Values from experiment

compound, source, Curie temperature [°C]
"Li0.5Fe2.5O4 (Fd-3m, spinel)", lab-measured, 700